Reported measurements

GdVO4 by measurement -> Néel temperature 2.5 K
Cr (cubic) by measurement -> Néel temperature 311.5 K
Sr2CoSbO6 (ordered double perovskite, approximate) by measurement -> Néel temperature 40 K
DyAlGa (P6/mmm, AlB2 type) by measurement -> Néel temperature 51.5 K
GdAg (Pm-3m, CsCl type) by measurement -> Néel temperature 138 K
CeB6 (zero field, lower of two transitions) by measurement -> Néel temperature 2.3 K
MnCl2 (R-3m, trigonal) by measurement -> Néel temperature 1.96 K
TmS (Fm-3m, NaCl type) by measurement -> Néel temperature 5.18 K
TbZn2 (Imma) by measurement -> Néel temperature 75 K
CeInAg2 (Fm-3m, L21 Heusler) by measurement -> Néel temperature 2.2 K
Gd0.5Er0.5Cr0.8Mn0.2O3 (Cr sublattice ordering, canted antiferromagnet, 100 Oe) by measurement -> Néel temperature 119.1 K
TbMnO3 (orthorhombic perovskite, onset of incommensurate collinear spin density wave) by measurement -> Néel temperature 45 K
Er0.8Dy0.2 (basal plane helix orders first; c-axis component orders at lower temperature) by measurement -> Néel temperature 104 K
MnRh (P4/mmm, L1_0 (CuAu I type), ordered) by measurement -> Néel temperature 300 K
CaFeSi2O6 (pyroxene (hedenbergite)) by measurement -> Néel temperature 38 K
CuCrO2 by measurement -> Néel temperature 24.2 K